composition, source, saturation moment per atom [μB]
Ni, lab-measured, 0.606
"NiFeCrO4 (per formula unit, saturation at 0 K)", lab-measured, 0.1
"Co2FeAl (Im-3m, film, A2, polycrystalline, on SiOx, grown at 300 K)", lab-measured, 1.25
"MnB (Pnma, FeB type)", lab-measured, 0.96
"Ni (Fm-3m, fcc, ground state)", lab-measured, 0.615
"NiCr2O4 (spinel, at 10 kOe, 4.2 K)", lab-measured, 0.0471
Fe0.48Co0.52Si, lab-measured, 0.095
"Ni0.68Fe2.32O4 (Fd-3m, spinel, 10 K)", lab-measured, 0.3716
GdRu2, lab-measured, 2.12
"NiFeCrO4 (per formula unit, saturation at 0 K)", lab-measured, 0.11
"ZrFe2 (Fd-3m, C15)", lab-measured, 1.07
"Y3Fe4.9Mn0.1O11.9F0.1 (Ia-3d, garnet, 0 K)", lab-measured, 0.255